Laboratory data

[measured] KAl3Si3O10(OH)2 (at 589 nm, muscovite, least principal value): refractive index = 1.5649
[measured] KMg3AlSi3O10F2 (at 589 nm, fluorphlogopite, synthetic, middle principal value): refractive index = 1.548
[measured] Mn1.6Fe0.4SiO4 (Pnma, at 589 nm, olivine, least principal value): refractive index = 1.78
[measured] Fe3(OH)2(PO4)2(H2O)8 (at 589 nm, middle principal value): refractive index = 1.682
[measured] FeWO4 (P2/c, at 589 nm, ferberite, middle principal value): refractive index = 2.4
[measured] Mg3(BO3)2 (at 589 nm, orthorhombic, middle principal value): refractive index = 1.6537
[measured] K2Si4O9(H2O) (at 589 nm, middle principal value): refractive index = 1.53
[measured] ZnWO4 (at 589.3 nm, greatest principal value, 298 K): refractive index = 2.3401